Reported measurements

ZnS (F-43m, sphalerite, at STP) was studied experimentally, and its density equals 4.088 g/cm³. KF (200 K) was studied experimentally, and its density equals 2.5476 g/cm³. As measured, AgI (P63mc, wurtzite, X-ray density) is found to have a density of 5.73 g/cm³. As measured, Tl2Ba2CuO6 (I4/mmm) is found to have a density of 8.06 g/cm³.